Measured properties

By experiment, one obtains for Th (293 K) a resistivity of 15.2 μΩ cm.
Measurements on Al (conductivity, 99% pure, 195 K) yield a resistivity of 1.7 μΩ cm.
Measurements on ZrTe5 (orthorhombic, along a, 298 K) yield a resistivity of 550 μΩ cm.
By experiment, one obtains for W (conductivity, commercial purity, 298 K) a resistivity of 5.65 μΩ cm.
By experiment, one obtains for Rh (ideal, residual resistivity subtracted, 160 K) a resistivity of 2.12 μΩ cm.
Measurements on Pt (298 K) yield a resistivity of 10.07 μΩ cm.
By experiment, one obtains for Nb (75 K) a resistivity of 2.3 μΩ cm.
Measurements on Na (electrical conductivity, 273 K) yield a resistivity of 4.42 μΩ cm.
Measurements on TiN (cubic, 298 K) yield a resistivity of 11.07 μΩ cm.
Measurements on C12HNO3 (conductivity, in the basal plane, 298 K) yield a resistivity of 2.5 μΩ cm.
Measurements on W (nominal value of certified reference material, 293 K) yield a resistivity of 5 μΩ cm.
By experiment, one obtains for Zn (hcp, 273 K) a resistivity of 5.52 μΩ cm.